Laboratory data

Experiments find that ErNi2B2C has a superconducting temperature of 10.961 K.
Experiment gives HfNbTaTiV (Im-3m, bcc) a superconducting temperature of 4.37 K.
Experiments find that Sn (zero field) has a superconducting temperature of 3.73 K.
Experiment gives La0.91Ba1.82Cu3O7 (La-123 structure) a superconducting temperature of 53.2 K.
Experiments find that Sn (I41/amd, β) has a superconducting temperature of 3.72 K.
Experiment gives YBa2Cu3O6.92 a superconducting temperature of 92 K.
Experiments find that Sn (Fm-3m, film, fcc, vapour-quenched on Rh substrate) has a superconducting temperature of 7.5 K.
Experiments find that YBa2Cu3O6.92 (orthorhombic, maximum, approached at optimum oxygen content) has a superconducting temperature of 93 K.
Experiment gives Pb0.9Mo6.4S8 (Chevrel phase) a superconducting temperature of 12 K.
Experiment gives Zn1.1Mo6S8 (R-3, Chevrel phase) a superconducting temperature of 3.6 K.
Experiment gives Y0.98Pr0.02Ba2Cu3O7 (Pmmm, polycrystal, resistive onset, oxygen content 7-δ) a superconducting temperature of 91.54 K.
Experiment gives ZrV2 (Fd-3m, C15) a superconducting temperature of 9.62 K.